Experiments find that VB (298 K) has a standard entropy of 29.29 J/(mol K).